Measured properties

MoSi2 (α, tetragonal) by measurement -> unit cell a = 3.206 Å, c = 7.845 Å
W0.75Re0.25 (Im-3m, A2 (bcc)) by measurement -> unit cell a = 3.144 Å
MgAl2O4 (Fd-3m, spinel) by measurement -> unit cell a = 8.1 Å
Ba(Nd0.67W0.33)O3 (Fm-3m, (NH4)3FeF6 type) by measurement -> unit cell a = 8.513 Å
Rh17Ge22 (tetragonal, Nowotny chimney-ladder) by measurement -> unit cell a = 5.603 Å
W0.56Mo0.44 (bcc, homogenised at 1700 C) by measurement -> unit cell a = 3.156 Å
K4Na2Ca9Al18(OH)36(PO3OH)12(PO4)6(H2O)8 (englishite) by measurement -> unit cell b = 11.86 Å, c = 20.67 Å
Y2O2Bi (I4/mmm, polycrystal, ThCr2Si2 type, nominal O content x = 1.6, excess interstitial O) by measurement -> unit cell a = 3.873 Å, c = 13.264 Å
Cu2FeSn3S8 (I41/a, rhodostannite) by measurement -> unit cell a = 7.305 Å, c = 10.33 Å
GaN (P63mc, wurtzite, 300 K) by measurement -> unit cell a = 3.19 Å, c = 5.19 Å
Ce5Pb3Cu (P63/mcm, Hf5Sn3Cu type) by measurement -> unit cell a = 9.542 Å, c = 6.772 Å
Tl2Pb48As82S172 (hendekasartorite) by measurement -> unit cell a = 31.806 Å, b = 7.889 Å, c = 28.556 Å